Laboratory data

In the laboratory, SiO2 (approximate) shows a melting point of 2000 K.
According to lab measurements, NaI has a melting point of 920 K.
According to lab measurements, NaI (Tl-doped) has a melting point of 933.2 K.
In the laboratory, ZnTl4(P3O9)2 (incongruent) shows a melting point of 713 K.
According to lab measurements, ZrC (approximate) has a melting point of 3783 K.
In the laboratory, Ni0.9Cr0.1 shows a melting point of 1700 K.
According to lab measurements, Ru2Si3 (high-temperature modification, congruent, approximate) has a melting point of 1983 K.
In the laboratory, Cu2S shows a melting point of 1400 K.